Values from experiment

Experiment gives Li (polycrystal, for Li, 308 to 451 K) an activation energy of diffusion of 13 kcal/mol. Experiment gives La (polycrystal, for Au, 883 to 1073 K) an activation energy of diffusion of 18 kcal/mol. Experiments find that Zr (polycrystal, β, for V, 1473 to 1673 K) has an activation energy of diffusion of 58 kcal/mol. Experiment gives Nb0.05U0.95 (polycrystal, for U, 1223 to 1323 K) an activation energy of diffusion of 34 kcal/mol. Experiment gives Ni (1 at% Si, for Si) an activation energy of diffusion of 62 kcal/mol. Experiment gives Ca0.16Zr0.84O1.84 (Ca-stabilized, 16 mol% CaO, for Ca) an activation energy of diffusion of 109 kcal/mol. Experiments find that Zr (polycrystal, β, for Co, 1193 to 1873 K) has an activation energy of diffusion of 22 kcal/mol. Experiments find that AuCd (Pm-3m, B2, for Au, 573 to 863 K) has an activation energy of diffusion of 28 kcal/mol. Experiment gives Ni (for Co, 1073 to 1273 K) an activation energy of diffusion of 68 kcal/mol. Experiment gives GaSb (F-43m, zinc blende, for Te, 593 to 923 K) an activation energy of diffusion of 28 kcal/mol. Experiments find that Fe (Im-3m, α, fully dense, for P, 1133 to 1173 K) has an activation energy of diffusion of 55 kcal/mol. Experiments find that Fe0.75Ni0.25 (polycrystal, for Fe) has an activation energy of diffusion of 79 kcal/mol.